As measured, Li1.58Ag0.42ZnSnS4 (orthorhombic) is found to have a unit cell of a = 8.028 Å, b = 6.738 Å, c = 6.428 Å.
(NH4)2Zn2Ga(PO4)3 (cubic) was studied experimentally, and its unit cell equals a = 13.456 Å.
NiS (millerite) was studied experimentally, and its unit cell equals a = 9.61 Å, c = 3.148 Å.
As measured, Tm3Ni13B2 (P6/mmm, 298 K) is found to have a unit cell of c = 10.933 Å.
As measured, ScC (hexagonal) is found to have a unit cell of a = 5.46 Å, c = 10.24 Å.
AgGa0.8In0.2Se2 (I-42d, chalcopyrite) was studied experimentally, and its unit cell equals a = 6.012 Å, c = 11.028 Å.
As measured, CuSmS2 (monoclinic, unique axis b) is found to have a unit cell of a = 6.496 Å, b = 7.133 Å, c = 6.799 Å.
As measured, TeCl3AsF6 is found to have a unit cell of a = 8.827 Å, b = 10.009 Å, c = 10.592 Å.
NiFeF5(H2O)7 (powder, triclinic, 298 K) was studied experimentally, and its unit cell equals a = 6.506 Å, b = 8.942 Å, c = 10.433 Å.
Cu2(OH)3Cl (botallackite type) was studied experimentally, and its unit cell equals b = 6.138 Å.
PrBr3 (P63/m) was studied experimentally, and its unit cell equals a = 7.938 Å, c = 4.396 Å.
Cu2CdGeTe4 (tetragonal) was studied experimentally, and its unit cell equals a = 6.114 Å.
As measured, Cu2(OH)3Br (II) is found to have a unit cell of a = 5.64 Å, b = 6.14 Å, c = 6.06 Å.
As measured, HBO2 (monoclinic β, P21/a setting) is found to have a unit cell of a = 7.122 Å.
LaNi5 (P6/mmm, D2d) was studied experimentally, and its unit cell equals a = 5.016 Å, c = 3.983 Å.
As measured, HoFe11Ti (I4/mmm, ThMn12 type) is found to have a unit cell of a = 8.506 Å, c = 4.799 Å.
As measured, AgBiS2 (Fm-3m, schapbachite, halite type) is found to have a unit cell of a = 5.65 Å.
HgIn2Te4 (tetragonal, chalcopyrite type) was studied experimentally, and its unit cell equals c = 12.35 Å.
As measured, RhSi (P213, B20) is found to have a unit cell of a = 4.672 Å.
Fe4N (film, γ', 163 nm polycrystalline film on Si(100)) was studied experimentally, and its unit cell equals a = 3.798 Å.
K2B(CN)3 (orthorhombic, 150 K) was studied experimentally, and its unit cell equals a = 13.451 Å, b = 10.53 Å, c = 8.958 Å.
As measured, CTa2 (P63/mmc, hexagonal) is found to have a unit cell of a = 3.09 Å, c = 4.93 Å.
As measured, Pb(Mg0.5Te0.5)O3 ((NH4)3FeF6 type) is found to have a unit cell of a = 7.99 Å.
NaFe3(SO4)2(OH)6 (natrojarosite, synthetic) was studied experimentally, and its unit cell equals a = 7.335 Å.
Zn0.5Nb6Se8 (hexagonal) was studied experimentally, and its unit cell equals a = 9.995 Å, c = 3.465 Å.
Mo5Ge3 (I4/mcm, W5Si3 type) was studied experimentally, and its unit cell equals a = 9.837 Å, c = 4.973 Å.
As measured, LiNaMn8Si10O28(OH)2 (nambulite, triclinic, natural mineral, composition near the formula) is found to have a unit cell of a = 7.621 Å, b = 11.761 Å, c = 6.731 Å.
As measured, Sn2P2Se6 (monoclinic) is found to have a unit cell of b = 7.7 Å.
As measured, Bi2Se3 (R-3m) is found to have a unit cell of a = 4.138 Å.
Bi1.5Gd0.5O3 (Fm-3m, cubic, 123 K) was studied experimentally, and its unit cell equals a = 5.512 Å.
As measured, Cr2BeO4 (olivine) is found to have a unit cell of a = 9.792 Å, b = 5.663 Å, c = 4.555 Å.
Cs2Au2Cl6 (I4/mmm, tetragonal perovskite superlattice) was studied experimentally, and its unit cell equals a = 7.49 Å, c = 10.87 Å.